Laboratory data

composition & method & volume thermal expansion coefficient [10⁻⁶/K] \\
\hline
Pd (fcc) & experiment & 34.5 \\
MgF2 (P42/mnm, sellaite, 293 to 423 K) & experiment & 32 \\
SiO2 (α-quartz, mean above 298 K, relative to 298 K volume) & experiment & 59.1 \\
Ca3Al2Si3O12 (garnet) & experiment & 23.4 \\
Al (273 K) & experiment & 67.5 \\
KCl (600 K) & experiment & 135.3 \\
CaF2 (fluorite, 295.5 K) & experiment & 56.25 \\
Cr2O3 (R-3c, eskolaite (corundum), 293 to 1473 K) & experiment & 18.6 \\
CsI (303 to 348 K) & experiment & 165 \\
Ca3Al2(SiO4)3 (garnet (grossularite), 293 K) & experiment & 18 \\
Al (100 K) & experiment & 36 \\
Mg3Al2Si3O12 (garnet) & experiment & 20 \\
TiO2 (P42/mnm, rutile, 298 K) & experiment & 23.5 \\
Mg2TiO4 (Fd-3m, powder, qandilite, 25 C term of polynomial fit to lattice parameters over 25-890 C, 298 K) & experiment & 25 \\
Yb (three times linear coefficient) & experiment & 75 \\
HgI2 (403 to 411 K) & experiment & 235 \\